Reported measurements

Measurements on Cu2FeSnSe4 (I-42m, film, stannite) yield a unit cell of a = 5.689 Å, c = 11.284 Å. Measurements on LaFe4P12 (Im-3, filled skutterudite) yield a unit cell of a = 7.832 Å. Measurements on Pd3Yb (296 K) yield a unit cell of a = 4.025 Å. By experiment, one obtains for Co2O3 (cubic) a unit cell of a = 8.13 Å. By experiment, one obtains for SiO2 (α-quartz, natural quartz in micrite, unstrained control) a unit cell of a = 4.918 Å, c = 5.407 Å. Measurements on Y2O3 (Ia-3, bixbyite) yield a unit cell of a = 10.607 Å. By experiment, one obtains for CsV3O8 (monoclinic) a unit cell of a = 8.2 Å, b = 8.55 Å, c = 5 Å. By experiment, one obtains for Cs2MnCl4 (I4/mmm, powder, α, K2NiF4 type, along c) a unit cell of c = 16.93 Å. By experiment, one obtains for LaF3 (P63/mcm, tysonite) a unit cell of a = 7.138 Å, c = 7.295 Å. By experiment, one obtains for La1.85Ba0.15CuO4 (orthorhombic, average structure of twinned crystal, 298 K) a unit cell of a = 5.378 Å, b = 5.371 Å, c = 13.234 Å. Measurements on Sc4C3 (anti-Th3P4 type, 298 K) yield a unit cell of a = 7.207 Å. Measurements on Ne (Fm-3m, fcc) yield a unit cell of a = 4.462 Å. Measurements on HfNi (powder, BCr type, 298 K) yield a unit cell of a = 3.218 Å, b = 9.789 Å, c = 4.118 Å. Measurements on CsCd(NO2)3 (perovskite) yield a unit cell of a = 5.39 Å. Measurements on GaSe (P-6, hexagonal, 8 atoms per cell) yield a unit cell of a = 3.74 Å, c = 15.92 Å. Measurements on KCl (Fm-3m, sylvite) yield a unit cell of a = 6.277 Å.